Laboratory data

Task: give the experimental result for Ta33.5Nb33.5Hf11Sc7.37Cr3.63Ti11 (Im-3m, bcc, arc-melted, nominal composition).
Answer: superconducting temperature 7.4 K

Q: What superconducting temperature has been measured for Mo0.60Re0.395 (approximate Mo content)?
A: 10.6 K.

Task: give the experimental result for MgB2 (P6/mmm, isotopically pure 11B).
Answer: superconducting temperature 39.2 K

Q: What superconducting temperature has been measured for V3Si?
A: 16.3 K.